formula & method & reflectance [%] \\
\hline
Cu2O (at 546 nm, cuprite) & experiment & 27 \\
ZnO (zincite, green light) & experiment & 11 \\